BaHAsO4(H2O) (at 589.6 nm, monoclinic) by measurement -> refractive index 1.6
SiO2 (amorphous, fused silica fiber, 99.95 wt% SiO2) by measurement -> refractive index 1.5
Cs2CuCl4 (at 589 nm, middle principal value) by measurement -> refractive index 1.6
(UO2)6(SO4)(OH)10(H2O)12 (at 589 nm, uranopilite, average of numerous measurements, least principal value) by measurement -> refractive index 1.6
LiYF4 (at 1053 nm, in the basal plane, 300 K) by measurement -> refractive index 1.4
Na2Cu(SO4)2(H2O)2 (P21/c, at 589 nm, kroehnkite, middle principal value) by measurement -> refractive index 1.6
GaAs (at 1890 nm, 300 K) by measurement -> refractive index 3.3
NaCl (film, at 60000 nm) by measurement -> refractive index 4
(NH4)2Mg(SO4)2(H2O)6 (at 656 nm, greatest principal value) by measurement -> refractive index 1.5
CoF2 (at 589 nm, middle principal value) by measurement -> refractive index 1.5
NaY(CO3)2(H2O)6 (at 589 nm, greatest principal value) by measurement -> refractive index 1.6
C (diamond, rounded nominal value) by measurement -> refractive index 2.4
MgSiO3 (at 589 nm, clinoenstatite, synthetic, greatest principal value) by measurement -> refractive index 1.7
BaAl2Si3O10(H2O)4 (P21212, at 589 nm, edingtonite, orthorhombic, natural mineral, Böhlet Mine, middle principal value) by measurement -> refractive index 1.6
PbF2 (at 589 nm, cubic) by measurement -> refractive index 1.8
Al2O3 (R-3c, at 886 nm, sapphire) by measurement -> refractive index 1.8
Ca5Y2F16 (at 589 nm) by measurement -> refractive index 1.4
VOSO4(H2O)6 (at 589 nm, stanleyite, greatest principal value) by measurement -> refractive index 1.5
K2FeSi5O12 (at 589 nm, leucite type, approximate, isotropic form) by measurement -> refractive index 1.5
ZnO (at 450 nm, hexagonal, 6mm, in the basal plane) by measurement -> refractive index 2.1
Ca2ZnSi2O7 (at 589 nm, hardystonite, in the basal plane) by measurement -> refractive index 1.7
TiO2 (P42/mnm, rutile, single value for birefringent crystal) by measurement -> refractive index 2.7
Ca2ThSi8O20 (amorphous, at 589 nm, ekanite, metamict natural mineral) by measurement -> refractive index 1.6
KRh(NH3)2(NO2)4(H2O)0.5 (at 589 nm, triclinic, least principal value) by measurement -> refractive index 1.6